Values from experiment

| composition | elastic constant C56 [GPa], measured |
|---|---|
| Al2O3 (R-3c, sapphire) | -23 |
| NaAlSi3O8 (low albite, triclinic; x2 parallel to b, x1 perpendicular to b and c) | 0.5 |